Laboratory data

CoFe2O4 (Fd-3m, ceramic, spinel, sintered 1100 C 10 min, 50% dense) was studied experimentally, and its Curie temperature equals 525 °C.
Ni0.961W0.039 was studied experimentally, and its Curie temperature equals 150 °C.